## Pb(Mg0.3333Nb0.6667)0.67Ti0.33O3 (small signal, poled)
Measured results
piezoelectric coefficient e15: 10.08 C/m²